Experiments find that Ba(ClO3)2(H2O) (298.15 K) has a formation enthalpy of -1066 kJ/mol.
Experiments find that Al(OH)3 (P21/c, gibbsite, 298.15 K) has a formation enthalpy of -1282 kJ/mol.
Experiments find that K2S (298 K) has a formation enthalpy of -380.7 kJ/mol.
Experiments find that CaSe (powder, recalculated from old calorimetry, sample of doubtful quality, 298.15 K) has a formation enthalpy of -383.1 kJ/mol.
Experiment gives PrCl3(H2O)6 (298 K) a formation enthalpy of -2883 kJ/mol.
Experiment gives RuAl a formation enthalpy of -120 kJ/mol.
Experiment gives ZnSe (α, 298.15 K) a formation enthalpy of -164.5 kJ/mol.
Experiments find that Mg2Ge (cubic, 298 K) has a formation enthalpy of -115.2 kJ/mol.
Experiment gives NaUO3 (298.15 K) a formation enthalpy of -1497.6 kJ/mol.
Experiment gives CuCl (298 K) a formation enthalpy of -135 kJ/mol.
Experiments find that Bi2(SeO3)3 (298.15 K) has a formation enthalpy of -1401.8 kJ/mol.
Experiment gives Li2O (298 K) a formation enthalpy of -594 kJ/mol.
Experiments find that KF (298 K) has a formation enthalpy of -562.6 kJ/mol.
Experiments find that B10H14 (298.15 K) has a formation enthalpy of -45.2 kJ/mol.
Experiment gives Al2SiO5 (Pnma, sillimanite, 298.15 K) a formation enthalpy of -2586.1 kJ/mol.
Experiments find that NiSi has a formation enthalpy of -85.9 kJ/mol.
Experiment gives BeSO4 (298 K) a formation enthalpy of -1196 kJ/mol.
Experiments find that MnO (298 K) has a formation enthalpy of -385.35 kJ/mol.
Experiment gives Cs2O3 (298 K) a formation enthalpy of -520.1 kJ/mol.
Experiment gives MgSO4 (298 K) a formation enthalpy of -1284.9 kJ/mol.
Experiment gives TiO2 (anatase, 298 K) a formation enthalpy of -938.7 kJ/mol.
Experiments find that OsO4 (298 K) has a formation enthalpy of -385 kJ/mol.
Experiment gives CaO a formation enthalpy of -635.09 kJ/mol.
Experiment gives Fe2O3(H2O)3 (amorphous) a formation enthalpy of -1653 kJ/mol.